PtTh is metallic, so its gap is 0 eV.

SrPt2As2 has no gap: it is a metal.